Gd2Fe17 was studied experimentally, and its Curie temperature equals 476 K.